{"formula": "RbTiOPO4 (at 1064 nm, KTP type, d32)", "source": "experimental", "second-harmonic coefficient [pm/V]": 4.1}
{"formula": "LiNbO3 (d33)", "source": "experimental", "second-harmonic coefficient [pm/V]": -25.2}
{"formula": "KH2PO4 (I-42d, at 1064 nm, d14)", "source": "experimental", "second-harmonic coefficient [pm/V]": 0.39}
{"formula": "KH2PO4 (d36)", "source": "experimental", "second-harmonic coefficient [pm/V]": 0.41}
{"formula": "ZnSe (F-43m, at 4700 nm, zincblende, d14, relative to GaAs d14 = 94 pm/V)", "source": "experimental", "second-harmonic coefficient [pm/V]": 20}
{"formula": "HIO3 (at 1152.6 nm, α, d36)", "source": "experimental", "second-harmonic coefficient [pm/V]": 4.95}
{"formula": "KNbO3 (at 1064 nm, d33, absolute measurement)", "source": "experimental", "second-harmonic coefficient [pm/V]": 19.6}
{"formula": "ZnGeP2 (at 9600 nm, chalcopyrite, d36)", "source": "experimental", "second-harmonic coefficient [pm/V]": 75}
{"formula": "LiB3O5 (d33, crystallographic a,b,c axes)", "source": "experimental", "second-harmonic coefficient [pm/V]": 0.05}
{"formula": "LiNbO3 (at 1313 nm, d33, absolute value, doped 5 mol% MgO)", "source": "experimental", "second-harmonic coefficient [pm/V]": 20.3}
{"formula": "Ba2NaNb5O15 (at 1064.2 nm, d31)", "source": "experimental", "second-harmonic coefficient [pm/V]": -14.55}
{"formula": "ZnGeP2 (at 10600 nm, d36)", "source": "experimental", "second-harmonic coefficient [pm/V]": 75}